Reported measurements

Ir ((321) face, desorption energy, coverage much below 1, for Xe, 78 to 125 K) | measured | heat of adsorption 32.6 kJ/mol